Values from experiment

formula	formation enthalpy (experimental) [kJ/mol]
Cd3N2 (298 K)	162
KO2 (298 K)	-283
NaBF4 (298 K)	-1774
AlP (F-43m, zinc blende, 298 K)	-167
KAlSi3O8 (K-feldspar)	-3971
RbOH (298 K)	-413.7
(NH4)2CrO4 (298 K)	-1167.3
FeBr3(NH3)6 (298 K)	-824.7
NH4F (ZnO type)	-469
HBO2 (cubic, 298 K)	-803.3
KBH4	-220
H3BO3 (triclinic, 298 K)	-1094.8